Experimental results

As measured, FeSiO3 (P21/c, powder, clinoferrosilite, M1 site, Fe2+, for Fe, 298 K) is found to have a quadrupole splitting of 2.6 mm/s. As measured, NpCo2 (for Np, 4.2 K) is found to have a quadrupole splitting of 0.4 mm/s. FeCl3(H2O)3 (for Fe, 298 K) was studied experimentally, and its quadrupole splitting equals 0.36 mm/s. Fe4(OH)8Cl (green rust GR1, Fe(II) doublet D2, for Fe, 78 K) was studied experimentally, and its quadrupole splitting equals 2.6 mm/s. Fe1.25Cr1.75O4 (Fd-3m, spinel, tetrahedral Fe2+, for Fe, 298 K) was studied experimentally, and its quadrupole splitting equals 0.24 mm/s. As measured, Fe0.9Mn0.1PO4 (η (heterosite-like), paramagnetic doublet, for Fe, 107 K) is found to have a quadrupole splitting of 1.5 mm/s. Be3Al2Si6O18 (beryl, dilute Fe2+ impurity, octahedral site, for Fe, 4 K) was studied experimentally, and its quadrupole splitting equals 2.7 mm/s. As measured, Li7Sn3 (2e site, for Sn, 298 K) is found to have a quadrupole splitting of 0.46 mm/s. Ca0.2Fe1.4Mg1.2Si3.5Al0.3O10(OH)2 (smectite, tetrahedral Fe3+, 9% of area, for Fe, 298 K) was studied experimentally, and its quadrupole splitting equals 0.54 mm/s. BaFe10Mn2O19 (hexaferrite, 12k site, for Fe, 80 K) was studied experimentally, and its quadrupole splitting equals 0.33 mm/s. As measured, YBa2Cu2.95Fe0.05O7 (component D-1 (Cu1 site); slow-cooled in air from 1193 K, oxygen content 7-x, for Fe, 298 K) is found to have a quadrupole splitting of 2 mm/s. As measured, Ru(NH3)5(NO)Cl3(H2O) (for Ru) is found to have a quadrupole splitting of 0.34 mm/s. YSr2Cu2.9Fe0.1O7 (doublet II, square-pyramidal Cu(2) site; oxygen content nominal, for Fe, 298 K) was studied experimentally, and its quadrupole splitting equals 0.96 mm/s. Fe(Fe(CN)6) (Berlin Green, low-spin Fe(III) site bonded to C, for Fe) was studied experimentally, and its quadrupole splitting equals 0.12 mm/s. Ba9Fe16S32 (for Fe, 300 K) was studied experimentally, and its quadrupole splitting equals 0.65 mm/s. Cs3Fe2Cl9 (α, for Fe, 78 K) was studied experimentally, and its quadrupole splitting equals 0.32 mm/s. As measured, AgGaTe2 (for Te) is found to have a quadrupole splitting of 3.4 mm/s. Fe0.8Si2 (α, component in mechanically alloyed powder, for Fe, 300 K) was studied experimentally, and its quadrupole splitting equals 0.58 mm/s. Fe2F5(H2O)7 (Fe2+ in Fe(OH2)6 octahedra, for Fe, 298 K) was studied experimentally, and its quadrupole splitting equals 3.3 mm/s. Sr0.85La0.15FeO2.575 (brownmillerite-type, tetrahedral site, magnetically ordered state, for Fe, 298 K) was studied experimentally, and its quadrupole splitting equals 0.15 mm/s. As measured, LiFePO4 (triphylite, Fe2+ at Fe site, natural sample with 47% area, for Fe) is found to have a quadrupole splitting of 3 mm/s. MnFeF5(H2O)2 (Fe3+ site, for Fe, 293 K) was studied experimentally, and its quadrupole splitting equals 0.64 mm/s. SnF2 (α, for Sn) was studied experimentally, and its quadrupole splitting equals 1.6 mm/s. Sr0.7Nd0.3Fe11.7Co0.3O19 (P63/mmc, powder, magnetoplumbite, 12k site, for Fe, 298 K) was studied experimentally, and its quadrupole splitting equals 0.39 mm/s. Gd3Fe28.0Cr1.0 (Fe site group 1 of 4, for Fe, 4.2 K) was studied experimentally, and its quadrupole splitting equals 0.12 mm/s. As measured, AuBr3 (for Au, 4.2 K) is found to have a quadrupole splitting of 1.8 mm/s. Fe2(SO4)3(H2O)7 (kornelite, octahedral Fe3+ site, for Fe, 298 K) was studied experimentally, and its quadrupole splitting equals 0.45 mm/s. As measured, NaMg1.6Fe1.4Al6(BO3)3Si6O18(OH)4 (R3m, tourmaline (dravite-schorl), Fe2+ at Y site, doublet of 12.1% area, for Fe, 298 K) is found to have a quadrupole splitting of 2.6 mm/s. Ru(NH3)5(SO2)Cl2 (for Ru, 4.2 K) was studied experimentally, and its quadrupole splitting equals 0.3 mm/s. As measured, CaLaBaCu2.79Fe0.21O7 (P4/mmm, doublet A, Fe at Cu(1) chain site, fourfold oxygen coordination, for Fe, 298 K) is found to have a quadrupole splitting of 1.7 mm/s. As measured, Sr0.7Nd0.3Fe11.7Co0.3O19 (P63/mmc, powder, magnetoplumbite, 4f1 site, for Fe, 298 K) is found to have a quadrupole splitting of 0.17 mm/s. As measured, La0.7Sr0.3Mn0.98Fe0.02O3 (R-3c, polycrystal, rhombohedral R-3c, doublet component, monoclinic phase also present, for Fe, 298 K) is found to have a quadrupole splitting of 0.24 mm/s.